Eg(SnTe) = 0.18 eV.

With a bandgap of approximately 1.5 eV, Cu2FeSnS4 is a semiconductor.